Reported measurements

compound, source, formation enthalpy [kJ/mol]
WOCl4 (tetragonal), measured, -689
UO2F2 (298.15 K), measured, -1653.5
BaWO4 (tetragonal), measured, -1634
"P (red, relative to white P, 298 K)", measured, -18.4
"Li2O (Fm-3m, antifluorite, 298 K)", measured, -598.73
"Mn3O4 (I41/amd, hausmannite, 298.15 K)", measured, -1387
NbCl5 (298 K), measured, -797.5
Cu2O (298 K), measured, -171
PdBr2 (298 K), measured, -103.4
Ag2S (298.15 K), measured, -31.8
FeCl2 (trigonal), measured, -342
"CdS (α, hexagonal, 298 K)", measured, -162
"SiO2 (γ-tridymite, 298 K)", measured, -905.54
"RbH (Fm-3m, rock-salt)", measured, -47.7
CrP (298 K), measured, -106.7
"Mo2S3 (P21/m, monoclinic, 298 K)", measured, -407.1